Al (fcc) was studied experimentally, and its vacancy formation energy equals 0.67 eV.

NiTi (polycrystal, thermal vacancy formation enthalpy, commercial shape memory sheet) was studied experimentally, and its vacancy formation energy equals 0.77 eV.

Au was studied experimentally, and its vacancy formation energy equals 0.97 eV.

As measured, Ni (fcc) is found to have a vacancy formation energy of 1.7 eV.

As measured, Pt (from non-linear high-temperature specific heat) is found to have a vacancy formation energy of 1.6 eV.

Ag (most probable value from several measurements) was studied experimentally, and its vacancy formation energy equals 1.03 eV.

As measured, Pt (Fm-3m, fcc) is found to have a vacancy formation energy of 1.3 eV.

Cu (near the melting point, assuming formation entropy 1.5k) was studied experimentally, and its vacancy formation energy equals 1.17 eV.